Reported measurements

[measured] GaP (at 207 nm, 300 K): extinction coefficient = 2.353
[measured] CoSi2 (Fm-3m, film, at 1550 nm, fluorite, thin film grown by MBE): extinction coefficient = 6.824
[measured] Ni2Si (film, at 1549.8 nm, polycrystalline film): extinction coefficient = 3.872
[measured] Mn (at 1215 nm): extinction coefficient = 4.74
[measured] VSi2 (P6222, at 619.9 nm, C40, in the basal plane): extinction coefficient = 2.878
[measured] K (at 2500 nm, bulk, measured behind KBr): extinction coefficient = 7.55
[measured] ZrSi2 (film, at 590.4 nm, polycrystalline film): extinction coefficient = 3.28
[measured] Cu (film, at 200 nm, evaporated): extinction coefficient = 1.51